Experimental results

C (Fd-3m, diamond, visible) | measured | refractive index 2.4
CaMgSiO4 (at 589 nm, monticellite, single listed value) | measured | refractive index 1.65
CaCuSi4O10 (at 589 nm, Egyptian blue, along c) | measured | refractive index 1.605
CaB2O4(H2O)3 (at 589 nm, nifontovite, least principal value) | measured | refractive index 1.575